Measured properties

In the laboratory, Sr3N2 (298 K) shows a formation enthalpy of -394 kJ/mol.
In the laboratory, PbO (P4/nmm, litharge, 298.15 K) shows a formation enthalpy of -219 kJ/mol.
In the laboratory, ReCl3 (298 K) shows a formation enthalpy of -264 kJ/mol.
According to lab measurements, H3AsO4 (298 K) has a formation enthalpy of -900 kJ/mol.
In the laboratory, Ce2C3 (298 K) shows a formation enthalpy of -177 kJ/mol.
In the laboratory, Li2SiO3 (298.15 K) shows a formation enthalpy of -1650 kJ/mol.
In the laboratory, YbCl3 (298 K) shows a formation enthalpy of -937 kJ/mol.
In the laboratory, Co(SCN)2 (298 K) shows a formation enthalpy of 101 kJ/mol.